Laboratory data

MoC | lab-measured | density 9.2 g/cm³
MnS (Fm-3m, alabandite, specific gravity of mineral) | lab-measured | density 4 g/cm³
K2ReBr6 (Fm-3m, J1_1 type) | lab-measured | density 4.4 g/cm³
PbFe12O19 (P63/mmc, magnetoplumbite (M-type), 298 K) | lab-measured | density 5.7 g/cm³
Na2O2 | lab-measured | density 2.6 g/cm³
Pu (ε, bcc, 763 K) | lab-measured | density 16 g/cm³
Y3Al5O12 (Ia-3d, garnet, undoped) | lab-measured | density 4.6 g/cm³
Nd2(SO4)3(H2O)5 (C2/c, monoclinic C2/c, directly measured) | lab-measured | density 3.3 g/cm³